Researchers measured Al2Si2O5(OH)4 (kaolinite) and found that its transverse speed of sound is 2.84 km/s.
Researchers measured SiO2 (quartz) and found that its transverse speed of sound is 4.09 km/s.
When TiO2 (rutile, isotropic polycrystalline average) is measured, the transverse speed of sound is 5.04 km/s.
When Fe3Si (polarised along [1-10], along [110], 293 K) is measured, the transverse speed of sound is 2.3 km/s.
Researchers measured CaGeO3 (I41/a, garnet (tetragonal)) and found that its transverse speed of sound is 3.91 km/s.
Researchers measured PbMoO4 (polarised along [100], along [010]) and found that its transverse speed of sound is 2.2 km/s.
When Pb5(GeO4)(VO4)2 (hexagonal, along c, 293 K) is measured, the transverse speed of sound is 1.54 km/s.
When LiCl (Fm-3m, rock salt, Hill average of single-crystal constants, 300 K) is measured, the transverse speed of sound is 3.108 km/s.
Researchers measured MgAl2O4 (Fd-3m, spinel, natural ordered spinel, isotropic average from single-crystal elastic constants, 723 K) and found that its transverse speed of sound is 5.402 km/s.
Researchers measured SiO2 (quartz, isotropic polycrystalline average) and found that its transverse speed of sound is 4.15 km/s.
When Pr is measured, the transverse speed of sound is 1.4 km/s.
When Co2SnO4 (Fd-3m, polycrystal, spinel) is measured, the transverse speed of sound is 3.42 km/s.
When ZnO (P63mc, wurtzite, Hill average from single-crystal constants, 293 K) is measured, the transverse speed of sound is 2.833 km/s.
When KCl0.923Br0.077 (Fm-3m, rock salt, Hill average of single-crystal elastic constants, 298 K) is measured, the transverse speed of sound is 2.127 km/s.
When Pb5(GeO4)(VO4)2 (along c, 293 K) is measured, the transverse speed of sound is 1.54 km/s.
When SmCrO3 (polarized along a, along c, 298 K) is measured, the transverse speed of sound is 3.55 km/s.